[measured] Sc2W3O12 (Pbcn, orthorhombic, 303 to 1073 K): volume thermal expansion coefficient = -5.7 10⁻⁶/K
[measured] SbBr3 (mean over range, 78 to 194 K): volume thermal expansion coefficient = 210 10⁻⁶/K
[measured] SnO2 (P42/mnm, rutile, 298 K): volume thermal expansion coefficient = 10.3 10⁻⁶/K
[measured] KF (fcc, 300 K): volume thermal expansion coefficient = 96 10⁻⁶/K
[measured] H2O (hexagonal ice, 257 K): volume thermal expansion coefficient = 131.7 10⁻⁶/K
[measured] NaCl (mean over range, 194 to 273 K): volume thermal expansion coefficient = 110 10⁻⁶/K
[measured] PbTiO3 (powder, cubic perovskite, above 490 C): volume thermal expansion coefficient = 37.2 10⁻⁶/K
[measured] CuI (mean over range, 293 to 423 K): volume thermal expansion coefficient = 67 10⁻⁶/K